Values from experiment

As measured, NaCl (rock salt) is found to have an elastic constant C12 of 12.7 GPa. As measured, Pb (fcc, 298 K) is found to have an elastic constant C12 of 40.9 GPa.